Measured properties

## GaAs (deep level, undoped semi-insulating, absorption onset, for EL2 native defect, 10 K)
Experimental results
defect level below the conduction band: 0.75 eV

## Si (donor, after annealing near 450 C, for O thermal donor)
Experimental results
defect level below the conduction band: 0.13 eV

## Si (irradiated material, for oxygen-vacancy pair)
Experimental results
defect level below the conduction band: 0.17 eV

## Si (donor, for S, 300 K)
Experimental results
defect level below the conduction band: 0.37 eV

## Si (double donor, 0/+ level, metastable state of negative-U centre, for oxygen-related thermal double donor)
Experimental results
defect level below the conduction band: 0.05 eV

## Si (for vacancy-As complex (E center))
Experimental results
defect level below the conduction band: 0.42 eV

## InP (second acceptor, isolated substitutional, for Ni)
Experimental results
defect level below the conduction band: 0.27 eV

## Si (shallow donor, for P)
Experimental results
defect level below the conduction band: 0.044 eV